Reported measurements

When (La0.92Na0.08)2CuO4 is measured, the superconducting temperature is 40 K. When Nb80Si16Ge4 (amorphous, melt-quenched amorphous alloy) is measured, the superconducting temperature is 4.7 K. Researchers measured Tl2Ba2CuO6 (polycrystal, Tl-2201, tetragonal, approximate, in multiphase sample) and found that its superconducting temperature is 90 K. Researchers measured MoC and found that its superconducting temperature is 9.8 K. When Ba4C60 is measured, the superconducting temperature is 6.7 K. Researchers measured PbMo6S8 (film, sputtered on Mo, annealed) and found that its superconducting temperature is 14 K. Researchers measured NiBi and found that its superconducting temperature is 4.3 K. Researchers measured Nb3Sn (film, sputtered on sapphire) and found that its superconducting temperature is 18.3 K. Researchers measured Tl2CaBa2Cu2O8 (I4/mmm, maximum value) and found that its superconducting temperature is 119 K. When Bi2Sr2Ca2Cu3O10 (Bi2223, highest reported, optimised composition and doping, nominal formula) is measured, the superconducting temperature is 118 K. When La1.85Sr0.15CuO4 (resistive midpoint, nominal oxygen content) is measured, the superconducting temperature is 39.3 K. When SrTiO3 (5.5e+17 carriers per cm³, perovskite, n-type, low carrier density) is measured, the superconducting temperature is 0.086 K. When Mo0.1Re0.1Ru0.55Rh0.1Ti0.15 (hcp) is measured, the superconducting temperature is 2.1 K. Researchers measured CeIrIn5 and found that its superconducting temperature is 0.38 K. When Tl2Ba2Ca2Cu3O10 (I4/mmm, Tl-2223) is measured, the superconducting temperature is 125 K. When YBa2Cu3O7 (film, in situ film on MgO, grown at 720 C) is measured, the superconducting temperature is 87 K.